Measurements on Ag2SO4(NH3)4 (P-421c, 298 K) yield a unit cell of a = 8.44 Å, c = 6.4 Å.